composition, source, bond length [Å]
"Mg2SiO4 (Pnma, olivine type, T-O(2) bond of tetrahedron, for Si-O)", measured, 1.654
"CsV(SO4)2(H2O)12 (alum, for V-O)", measured, 1.992
"H2O (ice Ih, apparent, disordered H, corrected for thermal motion, bond oblique to c, for O-H, 123 K)", measured, 1.004
"Dy6C2OI9 (P6/m, shortest of several distances, for Dy-Dy, 293 K)", measured, 3.1932